By experiment, one obtains for La0.977Mn0.977O3 (Pnma, orthorhombic perovskite, mixed ferromagnetic and antiferromagnetic order, extrapolated to zero field, 5 K) a saturation moment per atom of 0.69 μB.